Values from experiment

When Al4FeSi2 (δ, tetragonal PdGa5 type, 293 K) is measured, the microindentation hardness is 10.97 GPa.

Researchers measured Al2O3 (R-3c, corundum, ruby (Cr-doped), observed plane parallel to axis, load 0.49 N) and found that its microindentation hardness is 23.37 GPa.

When WC (ceramic) is measured, the microindentation hardness is 17.8 GPa.

Researchers measured VC and found that its microindentation hardness is 20.94 GPa.

Researchers measured C0.9H0.1 (amorphous, film, a-C:H, r.f. plasma from benzene, 1500 V bias, sp3/sp2 1.3) and found that its microindentation hardness is 37 GPa.

When ZrB2 (load 1 N, 298 K) is measured, the microindentation hardness is 17.9 GPa.

When C (diamond) is measured, the microindentation hardness is 80 GPa.

When TbB6 (load presumably 490 mN) is measured, the microindentation hardness is 27.85 GPa.

When Al2O3 (298 K) is measured, the microindentation hardness is 15 GPa.

When W2C (β, 50 g load) is measured, the microindentation hardness is 19.9 GPa.

When TaC (Fm-3m, B1) is measured, the microindentation hardness is 14.9 GPa.

When C (Fd-3m, diamond, in vacuum, average of types Ia and IIa, 1473 K) is measured, the microindentation hardness is 40 GPa.